Measured properties

As measured, (NH4)2BeF4 (190 K) is found to have an elastic constant C22 of 22.37 GPa.

As measured, SrSO4 (celestine, 293 K) is found to have an elastic constant C22 of 106.1 GPa.